Values from experiment

Al3.921Cr0.504Si1.575O9.788 (mullite, formula from wt% analysis) was studied experimentally, and its unit cell equals a = 7.57 Å, b = 7.712 Å, c = 2.902 Å.
Ba(Ba0.5W0.5)O3 ((NH4)3FeF6 type) was studied experimentally, and its unit cell equals a = 8.6 Å.
As measured, Cs1.38(H3O)0.35K0.29(UO2)1.99(V2O8)(H2O)1.07 (margaritasite, natural type material) is found to have a unit cell of a = 10.514 Å, b = 8.425 Å, c = 7.254 Å.
As measured, Co(OH)2 (P-3m1, brucite type) is found to have a unit cell of a = 3.19 Å, c = 4.66 Å.